Experiment gives Cd (self-diffusion, for Cd, 298 K) a diffusion coefficient of 2e-15 cm²/s.

Experiments find that GaSb (isoconcentration, Zn level 4.5e20 cm-3, for Zn, 833 K) has a diffusion coefficient of 1.8e-11 cm²/s.

Experiments find that Ni (for H, 367 K) has a diffusion coefficient of 1.19e-08 cm²/s.

Experiment gives Si (p-type, 1e20 cm-3 boron, for Si, 1451 K) a diffusion coefficient of 3.3e-14 cm²/s.

Experiments find that Si (typical rounded value, for B, 1373 K) has a diffusion coefficient of 1e-13 cm²/s.

Experiment gives Li5Sn2 (chemical diffusion coefficient (not self-diffusion), maximum within phase's composition range, for Li, 688 K) a diffusion coefficient of 5.9e-05 cm²/s.

Experiments find that SiO2 (amorphous, film, for Sb, 1373 K) has a diffusion coefficient of 9.9e-17 cm²/s.

Experiments find that YBa2Cu3O7 (undoped, silver-free, for O, 923 K) has a diffusion coefficient of 9.24e-06 cm²/s.

Experiment gives Ni (at 0.95 of melting temperature, for Ni) a diffusion coefficient of 1.72e-09 cm²/s.

Experiment gives Cr2O3 (polycrystal, lattice diffusion, pO2 = 10^4 Pa, for O, 1173 K) a diffusion coefficient of 1.4e-17 cm²/s.

Experiment gives LaCoO3 (tracer, oxygen-deficient (3-delta), pO2 4.5 kPa, for O, 1173 K) a diffusion coefficient of 6e-10 cm²/s.

Experiments find that Cu (polycrystal, for In, 1089 K) has a diffusion coefficient of 7e-10 cm²/s.

Experiment gives Si (interstitial diffusion, approximate, for Au, 1073 K) a diffusion coefficient of 4e-06 cm²/s.

Experiments find that Al (for Mg, 773 K) has a diffusion coefficient of 8.5e-10 cm²/s.

Experiments find that Ag2S (self-diffusion, in contact with liquid sulphur, for Ag, 473 K) has a diffusion coefficient of 5e-05 cm²/s.

Experiment gives Ag0.9792Zn0.0208 (for Ag, 1020 K) a diffusion coefficient of 1.8e-10 cm²/s.

Experiments find that Fe (Im-3m, α, ferromagnetic, for Cu, 993 K) has a diffusion coefficient of 1.78e-13 cm²/s.

Experiments find that Si (interstitial Cr, boron-doped p-type, for Cr, 298 K) has a diffusion coefficient of 5.3e-17 cm²/s.

Experiments find that SiO2 (amorphous, film, for P, 1473 K) has a diffusion coefficient of 2e-16 cm²/s.

Experiment gives U (polycrystal, β, for Cr, 943 K) a diffusion coefficient of 3.6e-10 cm²/s.

Experiment gives Zr(NaPO4)2(H2O)3 (self-diffusion in ion exchanger, for Na, 298 K) a diffusion coefficient of 6.7e-15 cm²/s.

Experiment gives Ag0.94Cu0.06I (for Cu, 613 K) a diffusion coefficient of 2.7e-05 cm²/s.

Experiments find that Si (for Al, 1573 K) has a diffusion coefficient of 7e-11 cm²/s.

Experiments find that SiO2 (amorphous, for Ne, 1273 K) has a diffusion coefficient of 2.5e-06 cm²/s.

Experiments find that Sn (for Cu, along c, 443 K) has a diffusion coefficient of 1.06e-05 cm²/s.

Experiment gives Ti0.91Cr0.09 (β, partial diffusion coefficient, for Cr, 1258 K) a diffusion coefficient of 3.7e-09 cm²/s.

Experiment gives Mg (P63/mmc, hcp, for Mg, along c, 738 K) a diffusion coefficient of 3.04e-10 cm²/s.

Experiments find that Si (approximate, read from a plot, for P, 1423 K) has a diffusion coefficient of 1e-12 cm²/s.

Experiment gives Cu2O (oxygen pressure 5e-4 atm, for O, 1203 K) a diffusion coefficient of 4.75e-11 cm²/s.

Experiment gives Pb (for Au, 523 K) a diffusion coefficient of 3.5e-07 cm²/s.

Experiment gives Ni (for H, 438 K) a diffusion coefficient of 1e-07 cm²/s.

Experiments find that CdSe (interdiffusion, chalcogen saturated, extrapolated to pure compound, for Hg, 823 K) has a diffusion coefficient of 4e-12 cm²/s.